Experimental results

- LiNbO3 (rhombohedral): piezoelectric coefficient d33 (measured) 6 pC/N